Cd (373 K) by measurement -> resistivity 9.6 μΩ cm
Na by measurement -> resistivity 4.762 μΩ cm
U (polycrystal, α, 99.86% pure, rolled strip annealed 8 h at 600 °C, 293 K) by measurement -> resistivity 29.9 μΩ cm
Sc (298 K) by measurement -> resistivity 52 μΩ cm
TiN (film, lowest value, film on MgO) by measurement -> resistivity 12.4 μΩ cm
Fe (electrical conductivity, 298 K) by measurement -> resistivity 10 μΩ cm
Au (173 K) by measurement -> resistivity 1.4 μΩ cm
Au (bulk) by measurement -> resistivity 2.35 μΩ cm